Reported measurements

Experiments find that Na2SnSe3 (monoclinic, experimental density) has a density of 3.92 g/cm³.
Experiment gives MgSiO3 (enstatite, orthorhombic) a density of 3.2 g/cm³.
Experiments find that Ba2Mn2Fe12O22 (Y-type, X-ray density) has a density of 5.38 g/cm³.
Experiment gives BaMn9O16(OH)4 (psilomelane, natural mineral, specific gravity) a density of 4.71 g/cm³.
Experiment gives LiNO3 (298 K) a density of 2.4 g/cm³.
Experiment gives Pd0.953Ru0.047 (annealed, 293 K) a density of 12.07 g/cm³.
Experiment gives TiC (Fm-3m, NaCl type) a density of 4.915 g/cm³.
Experiments find that ScCl3 has a density of 2.38 g/cm³.